[measured] Zr (300 K): linear thermal expansion coefficient = 5.79 10⁻⁶/K
[measured] Al2O3 (ceramic, 99.5 wt% Al2O3 sintered ceramic, 298 to 1073 K): linear thermal expansion coefficient = 7.6 10⁻⁶/K
[measured] Np (α, along b, 293 to 548 K): linear thermal expansion coefficient = 25 10⁻⁶/K
[measured] SiO2 (along c): linear thermal expansion coefficient = 8.7 10⁻⁶/K
[measured] H2O (ice, near the melting point, not room temperature): linear thermal expansion coefficient = 55 10⁻⁶/K
[measured] Cu: linear thermal expansion coefficient = 17.14 10⁻⁶/K
[measured] Sm(Co0.80Cu0.20)5 (polycrystal, oriented sintered magnet, along c): linear thermal expansion coefficient = 10.97 10⁻⁶/K
[measured] Ir (1100 K): linear thermal expansion coefficient = 8.72 10⁻⁶/K